Researchers measured Hf0.75Zr0.25NiSn0.99Sb0.01 (polycrystal, half-Heusler, lattice part, approximate, nanostructured, 200-300 nm grains, 298 K) and found that its thermal conductivity is 3.5 W/(m K). When ZrO2 (373 K) is measured, the thermal conductivity is 2.1 W/(m K). Researchers measured SrHfO3 (polycrystal, orthorhombic perovskite, corrected to full density, 864 K) and found that its thermal conductivity is 2.58 W/(m K). When NaCl (150 K) is measured, the thermal conductivity is 15.5 W/(m K). Researchers measured Pb (293 K) and found that its thermal conductivity is 34.62 W/(m K). Researchers measured Dy (along c, 298 K) and found that its thermal conductivity is 11.65 W/(m K). Researchers measured BaWO4 (tetragonal) and found that its thermal conductivity is 3 W/(m K). Researchers measured Pt and found that its thermal conductivity is 72.8 W/(m K). When C (diamond, natural diamond) is measured, the thermal conductivity is 2000 W/(m K). When Al6Si2O13 (ceramic, mullite, corrected to zero porosity, 1473 K) is measured, the thermal conductivity is 3.83 W/(m K). When BeO (ceramic, made from nanoscale high-purity powder, bulk density above 2.90 g/cm3, 298 K) is measured, the thermal conductivity is 233.4 W/(m K). When BaB6 (293 K) is measured, the thermal conductivity is 46.8 W/(m K).